## BiF3 (film, at 11000 nm)
Measured results
refractive index: 1.65

## Ca2(UO2)(CO3)3(H2O)10 (at 589 nm, uranothallite, greatest principal value)
Measured results
refractive index: 1.537

## Cu2(OH)3Cl (at 589 nm, paratacamite, in the basal plane)
Measured results
refractive index: 1.842

## TiO2 (film, at 632.8 nm, e-beam evaporated, substoichiometric, mainly polycrystalline beta-TiO2 with some amorphous phase)
Measured results
refractive index: 2.167

## NH4ClO4 (at 656 nm, orthorhombic, least principal value)
Measured results
refractive index: 1.4798

## Al2Si2O5(OH)4 (at 589 nm, dickite, middle principal value)
Measured results
refractive index: 1.563

## NiSiF6(H2O)6 (at 589 nm, trigonal, in the basal plane)
Measured results
refractive index: 1.391

## Al2(SO4)(OH)4(H2O)7 (at 589 nm, aluminite, Green River specimen, least principal value)
Measured results
refractive index: 1.46